As measured, Zn3(PO4)2(H2O)4 (Pnma, at 589 nm, hopeite, least principal value) is found to have a refractive index of 1.574.

BeAl2O4 (at 589 nm, chrysoberyl, mean index, gem material coloured by ferric iron) was studied experimentally, and its refractive index equals 1.75.

AlN (film, at 488 nm) was studied experimentally, and its refractive index equals 2.009.

CaMn2(BeSiO4)3 (at 589 nm, trimerite, greatest principal value) was studied experimentally, and its refractive index equals 1.725.

KNa2Al4B6O15Cl3(H2O)13 (at 589 nm, satimolite, greatest principal value) was studied experimentally, and its refractive index equals 1.552.

As measured, SrTiO3 (at 589 nm, mean value) is found to have a refractive index of 2.41.

(NH4)2Ca2(SO4)3 (at 589 nm) was studied experimentally, and its refractive index equals 1.532.

As measured, P (at 589 nm, uniaxial form, in the basal plane) is found to have a refractive index of 2.72.

As measured, FeOOH (at 589 nm, goethite, greatest principal value) is found to have a refractive index of 2.398.

As measured, Ca3Fe4(OH)6(H2O)3(AsO4)4 (at 589 nm, arseniosiderite, middle principal value) is found to have a refractive index of 1.898.

SiO2 (quartz, rounded) was studied experimentally, and its refractive index equals 1.54.

As measured, Cu(OH)IO3 (at 589 nm, salesite, middle principal value) is found to have a refractive index of 2.07.

As measured, ZnO (visible) is found to have a refractive index of 2.

ErCl3(H2O)6 (at 589.3 nm, monoclinic, greatest principal value) was studied experimentally, and its refractive index equals 1.586.

As measured, TiO2 (film, at 650 nm, evaporated layer) is found to have a refractive index of 2.72.

As measured, Fe2(PO4)(SO4)(OH)(H2O)5 (at 589 nm, diadochite (destinezite), triclinic, least principal value) is found to have a refractive index of 1.62.

CsHo(SO4)2(H2O)4 (P21/c, at 435 nm, middle principal value) was studied experimentally, and its refractive index equals 1.552.

As measured, GaAs (at 8263 nm, 298 K) is found to have a refractive index of 3.283.

Mg4Fe3Si8O22(OH)2 (at 589 nm, cummingtonite, greatest principal value) was studied experimentally, and its refractive index equals 1.665.

As measured, Mg5(SiO4)2(OH)2 (P21/c, at 589 nm, hydroxyl-chondrodite, middle principal value) is found to have a refractive index of 1.642.

Te (at 590 nm, A8, along c) was studied experimentally, and its refractive index equals 3.07.

Zn3(PO4)2(H2O)4 (Pnma, at 589 nm, hopeite, middle principal value) was studied experimentally, and its refractive index equals 1.598.

As measured, Si (amorphous, at 436 nm) is found to have a refractive index of 4.45.

As measured, K3NaFeCl6 (at 589 nm, rinneite, trigonal, in the basal plane) is found to have a refractive index of 1.5886.